Experimental results

Task: give the experimental result for Na2CO3 (298.15 K).
Answer: formation enthalpy -1130.7 kJ/mol

Q: What formation enthalpy has been measured for CsCl (II, 298 K)?
A: -433 kJ/mol.